Laboratory data

Ag (for Au, 991 to 1198 K) was studied experimentally, and its diffusion prefactor D0 equals 0.62 cm²/s. As measured, GaAs (average D, for Zn) is found to have a diffusion prefactor D0 of 3e-07 cm²/s. As measured, Cr (chemical diffusion, 2 at.% Nb, for Nb, 1373 to 1897 K) is found to have a diffusion prefactor D0 of 34 cm²/s. Zr (polycrystal, β, for Cr, 1153 to 1373 K) was studied experimentally, and its diffusion prefactor D0 equals 0.038 cm²/s. Mo (for Nb, 2173 to 2548 K) was studied experimentally, and its diffusion prefactor D0 equals 14 cm²/s. As measured, Zr0.9898Ta0.0102 (for Zr, 1173 to 1473 K) is found to have a diffusion prefactor D0 of 3e-05 cm²/s. Cu0.72Zn0.28 (α, partial diffusion coefficient, for Cu, 973 to 1183 K) was studied experimentally, and its diffusion prefactor D0 equals 0.81 cm²/s. W (Im-3m, bcc, for W) was studied experimentally, and its diffusion prefactor D0 equals 43 cm²/s. Ti0.869Fe0.131 (for Fe, 1123 to 1373 K) was studied experimentally, and its diffusion prefactor D0 equals 52 cm²/s. As measured, Fe0.858Mn0.142 (γ, 0.02 wt% C, for Mn, 1353 to 1723 K) is found to have a diffusion prefactor D0 of 0.54 cm²/s. As measured, Fe (α and δ, Fe with 0.1% Al, for O) is found to have a diffusion prefactor D0 of 0.037 cm²/s. NaCl (for Tl, 716 to 893 K) was studied experimentally, and its diffusion prefactor D0 equals 100 cm²/s. As measured, Fe (γ, best fit to combined results, for Fe, 1323 to 1673 K) is found to have a diffusion prefactor D0 of 0.5 cm²/s. Mo (polycrystal, for P, 2273 to 2473 K) was studied experimentally, and its diffusion prefactor D0 equals 0.19 cm²/s. Th (polycrystal, alpha, for Th, 993 to 1153 K) was studied experimentally, and its diffusion prefactor D0 equals 395 cm²/s. Ag (for Ag) was studied experimentally, and its diffusion prefactor D0 equals 0.9 cm²/s. Ni (polycrystal, for Fe, 1298 to 1548 K) was studied experimentally, and its diffusion prefactor D0 equals 5.8 cm²/s. GaAs (for Co, 1073 to 1273 K) was studied experimentally, and its diffusion prefactor D0 equals 500 cm²/s. As measured, K (polycrystal, for Au, 279 to 326 K) is found to have a diffusion prefactor D0 of 0.0013 cm²/s. NaAlSi3O8 (for Na, 873 to 1213 K) was studied experimentally, and its diffusion prefactor D0 equals 0.0005 cm²/s. Ag (for Pb) was studied experimentally, and its diffusion prefactor D0 equals 0.22 cm²/s. Cu (fcc, first term of two-exponential fit, for Cu, 1010 to 1352 K) was studied experimentally, and its diffusion prefactor D0 equals 0.13 cm²/s. Ti (polycrystal, β, first of two Arrhenius terms, for Mn, 1173 to 1873 K) was studied experimentally, and its diffusion prefactor D0 equals 0.0061 cm²/s. Ti0.98V0.02 (β, interdiffusion, for V, 1173 to 1523 K) was studied experimentally, and its diffusion prefactor D0 equals 0.006 cm²/s. Co2Ti (interdiffusion, 30-32 at% Ti, for Co-Ti, 1173 to 1413 K) was studied experimentally, and its diffusion prefactor D0 equals 0.28 cm²/s. As measured, SiO2 (β-quartz, 18O tracer, in 0.21 at oxygen, for O, 1143 to 1453 K) is found to have a diffusion prefactor D0 of 1.1e-10 cm²/s. InSb (for Te) was studied experimentally, and its diffusion prefactor D0 equals 1.7e-07 cm²/s. Ni (polycrystal, for Ni, 1258 to 1578 K) was studied experimentally, and its diffusion prefactor D0 equals 3.4 cm²/s. As measured, CuZn (β, beta brass, for Cu) is found to have a diffusion prefactor D0 of 0.038 cm²/s. Fe (ferrite (α, bcc), ferromagnetic state, for Fe) was studied experimentally, and its diffusion prefactor D0 equals 0.5 cm²/s. Al (dilute, for Al) was studied experimentally, and its diffusion prefactor D0 equals 0.1 cm²/s. As measured, Si (for Sc, 1373 to 1523 K) is found to have a diffusion prefactor D0 of 0.08 cm²/s.